As measured, Ru (annealed) is found to have a Vickers hardness of 240 kgf/mm².
Bi (natural mineral, 100 g load) was studied experimentally, and its Vickers hardness equals 18 kgf/mm².
As measured, ZnGeP2 (chalcopyrite, microhardness, load 0.2-0.5 N) is found to have a Vickers hardness of 1020 kgf/mm².
As measured, WB (HV 0.05 (50 gf load)) is found to have a Vickers hardness of 3750 kgf/mm².
Au (film, electrodeposited, 10 g load) was studied experimentally, and its Vickers hardness equals 65 kgf/mm².
As measured, TiC is found to have a Vickers hardness of 2470 kgf/mm².
As measured, CaSO4(H2O)2 (gypsum) is found to have a Vickers hardness of 68 kgf/mm².
Cr2O3 (hexagonal) was studied experimentally, and its Vickers hardness equals 2300 kgf/mm².
Rh0.9944W0.0056 (as-cast, 1 wt% W) was studied experimentally, and its Vickers hardness equals 116 kgf/mm².
As measured, VN (film, approximate, single-layer coating) is found to have a Vickers hardness of 2000 kgf/mm².
As measured, Au (473 K) is found to have a Vickers hardness of 19 kgf/mm².
Cu (microhardness HV0.02) was studied experimentally, and its Vickers hardness equals 50 kgf/mm².
Ag2Se (naumannite) was studied experimentally, and its Vickers hardness equals 148 kgf/mm².
Sn (10 g load, mechanically polished) was studied experimentally, and its Vickers hardness equals 7.8 kgf/mm².
Ti (polycrystal, α, commercially pure, selective laser melted, 100 g load, plane parallel to build direction) was studied experimentally, and its Vickers hardness equals 217 kgf/mm².
Mo2C (hexagonal) was studied experimentally, and its Vickers hardness equals 1480 kgf/mm².